[lab-measured] Pt (500 K): thermal conductivity = 70 W/(m K)
[lab-measured] ZrSiO4 (zircon, natural mineral, along a, 311 K): thermal conductivity = 4.24 W/(m K)
[lab-measured] SiO2 (amorphous, silica glass): thermal conductivity = 1.55 W/(m K)
[lab-measured] Cu2SnS3 (stoichiometric sample): thermal conductivity = 0.733 W/(m K)
[lab-measured] Mo (99.84% pure, 83 K): thermal conductivity = 188 W/(m K)
[lab-measured] Ge (Fd-3m, diamond, 200 K): thermal conductivity = 96.8 W/(m K)
[lab-measured] SiC (ceramic, recrystallized, 1366 K): thermal conductivity = 13.8 W/(m K)
[lab-measured] Ni (99.94% pure, 473 K): thermal conductivity = 75.3 W/(m K)
[lab-measured] Bi2Te3 (lattice part, in the basal plane): thermal conductivity = 1.45 W/(m K)
[lab-measured] C (fullerene, fcc): thermal conductivity = 0.4 W/(m K)
[lab-measured] SiC (CVD coating material): thermal conductivity = 125 W/(m K)
[lab-measured] ZnFe2O4 (Fd-3m, spinel, approximate, 298 K): thermal conductivity = 6.28 W/(m K)
[lab-measured] Bi (polycrystal, 400 K): thermal conductivity = 7 W/(m K)
[lab-measured] BN (h-BN, in the basal plane, 298 K): thermal conductivity = 390 W/(m K)
[lab-measured] CaO (1273 K): thermal conductivity = 7.71 W/(m K)
[lab-measured] Si3N4 (ceramic, sintered, 1273 K): thermal conductivity = 17 W/(m K)